Values from experiment

HfN (Fm-3m, NaCl type, HV 0.1) | lab-measured | Vickers hardness 1600 kgf/mm²
CaSO4(H2O)2 (gypsum, microhardness) | lab-measured | Vickers hardness 30 kgf/mm²
CaLa2S4 (ceramic, hot-pressed at 1100 C, 99.7% dense) | lab-measured | Vickers hardness 582 kgf/mm²
CrN (Fm-3m, NaCl type, bulk) | lab-measured | Vickers hardness 1100 kgf/mm²
Ag (polycrystal, 99.97% purity, 1073 K) | lab-measured | Vickers hardness 5 kgf/mm²
LaB6 | lab-measured | Vickers hardness 2480 kgf/mm²
CoCrFeMnNi (polycrystal, fcc, as-printed by laser powder bed fusion, micro-cracked, 298 K) | lab-measured | Vickers hardness 226 kgf/mm²
Si (approximate value) | lab-measured | Vickers hardness 900 kgf/mm²